Measured properties

## RbMnF3 (perovskite)
Experimental results
magnetic order: antiferromagnetic

## CeRh1.2Ru0.8Si2
Experimental results
magnetic order: antiferromagnetic

## Na2RuO3 (C2/m)
Experimental results
magnetic order: antiferromagnetic

## NdRh6B4
Experimental results
magnetic order: ferromagnetic

## SmFeO3 (canted, weak ferromagnetism)
Experimental results
magnetic order: antiferromagnetic

## FeO(OH) (goethite)
Experimental results
magnetic order: antiferromagnetic

## LaMnO3 (Pnma, ceramic, orthorhombic perovskite, argon annealed, with weak ferromagnetism)
Experimental results
magnetic order: antiferromagnetic

## Ca0.83CuO2 (long-range 3D order below 10 K)
Experimental results
magnetic order: antiferromagnetic

## YMnO3 (P63cm, hexagonal)
Experimental results
magnetic order: antiferromagnetic

## EuCu2
Experimental results
magnetic order: antiferromagnetic

## CsCrF4
Experimental results
magnetic order: antiferromagnetic

## CoSO4 (Cmcm, α, 4-sublattice)
Experimental results
magnetic order: antiferromagnetic

## Cu2FeGeS4 (briartite)
Experimental results
magnetic order: antiferromagnetic

## Ca3Ru2O7 (Ruddlesden-Popper n=2)
Experimental results
magnetic order: antiferromagnetic

## DyAu2In
Experimental results
magnetic order: antiferromagnetic

## FeF3 (pyrochlore)
Experimental results
magnetic order: antiferromagnetic

## FeWO4 (ferromagnetic chains, antiferromagnetic alignment of layers)
Experimental results
magnetic order: antiferromagnetic

## NiUS3
Experimental results
magnetic order: antiferromagnetic

## FeOOH (Cmcm, γ)
Experimental results
magnetic order: antiferromagnetic

## Pd3Mn (high degree of long-range atomic order)
Experimental results
magnetic order: antiferromagnetic

## MnCl2(H2O)4
Experimental results
magnetic order: antiferromagnetic

## Mn0.45Fe0.55NiGe0.25Si0.75 (Pnma, polycrystal, TiNiSi type, melt-spun ribbon, low-temperature phase)
Experimental results
magnetic order: ferromagnetic

## La2CuO4 (Cmce, stoichiometric, noncollinear)
Experimental results
magnetic order: antiferromagnetic

## UCoGe
Experimental results
magnetic order: ferromagnetic